In the laboratory, Cu0.57Ni0.43 (80 K) shows a resistivity of 48 μΩ cm.

According to lab measurements, Cu (electrical conductivity) has a resistivity of 1.75 μΩ cm.

In the laboratory, MoSi2 (tetragonal) shows a resistivity of 21 μΩ cm.

According to lab measurements, Pd0.3Ag0.7 has a resistivity of 15 μΩ cm.